Researchers measured Y2.8Ca0.2Sb0.1Fe4.9O12 (Ia-3d, garnet, supertransferred field at Sb5+ site, for Sb) and found that its hyperfine field is 267 kOe.